Reported measurements

[measured] Li2TiO3 (ceramic, β, biphasic sample, nominal 90 mol% Li2TiO3 in Li4SiO4): unit cell = a = 5.072 Å, b = 8.774 Å, c = 9.749 Å
[measured] Al4SO4(OH)10(H2O)5 (basaluminite, hexagonal cell, symmetry uncertain): unit cell = a = 22.56 Å, c = 18.72 Å
[measured] Sr (Im-3m, γ, bcc): unit cell = a = 4.84 Å
[measured] Fe (terrestrial native iron): unit cell = a = 2.866 Å
[measured] FeSO4(H2O)6 (ferrohexahydrite): unit cell = a = 10.08 Å, b = 7.28 Å, c = 24.59 Å
[measured] Li0.67TaS2 (powder, α (2s-derived), alkali content x approximately 2/3): unit cell = c = 12.89 Å
[measured] Na3CsP4O12(H2O)3 (monoclinic): unit cell = a = 11.39 Å, b = 10.92 Å, c = 11.81 Å
[measured] UCu4Au (F-43m, AuBe5 type, annealed 8 days at 727 C): unit cell = a = 7.079 Å
[measured] FeTiO3 (R-3, ilmenite): unit cell = a = 5.09 Å, c = 14.07 Å
[measured] SiP2O7 (AIV (monoclinic, P21/n)): unit cell = a = 4.73 Å, b = 12.02 Å, c = 7.62 Å
[measured] NbMoTaW: unit cell = a = 3.226 Å
[measured] Bi2Sr2Sm1.64Ce0.36Cu2O10 (P4/nmm): unit cell = a = 3.863 Å, c = 17.9 Å
[measured] Al1.66N0.34O1.98 (γ, 34 mol% AlN): unit cell = a = 7.953 Å
[measured] Ru6Th2C5 (P4/mbm): unit cell = a = 9.113 Å, c = 4.186 Å
[measured] ErMn2O5: unit cell = a = 7.236 Å, b = 8.458 Å, c = 5.665 Å
[measured] Cr5Si3 (P63/mcm, Mn5Si3 type, stabilised by about 1 wt% carbon impurity): unit cell = a = 6.993 Å, c = 4.725 Å